When RbF (for Kr, 570 to 1000 K) is measured, the diffusion prefactor D0 is 2.5 cm²/s.

When Fe0.9944Al0.0056 (for Fe, 1273 to 1523 K) is measured, the diffusion prefactor D0 is 4.27 cm²/s.